Experimental results

Al0.8Ga0.2PO4 (low cristobalite, orthorhombic, mean below transition to cubic phase, along c) by measurement -> linear thermal expansion coefficient 35.4 10⁻⁶/K
EuSe (300 to 800 K) by measurement -> linear thermal expansion coefficient 18.6 10⁻⁶/K